Reported measurements

[measured] La2Te3 (298 K): formation enthalpy = -724 kJ/mol
[measured] Na2SeO4 (orthorhombic, 298 K): formation enthalpy = -1080 kJ/mol
[measured] CaMg2: formation enthalpy = -39.3 kJ/mol
[measured] PuO2: formation enthalpy = -1045.2 kJ/mol